Q: What Abbe number has been measured for MgF2 (tetragonal, ordinary ray, in the basal plane)?
A: 105.5.

Task: give the experimental result for KCl (Fm-3m, rocksalt).
Answer: Abbe number 44.3

Q: What Abbe number has been measured for SiO2 (amorphous, e line, F' and C' lines, 293 K)?
A: 68.4.

Task: give the experimental result for GaAs (infrared, 8-12 micron band).
Answer: Abbe number 110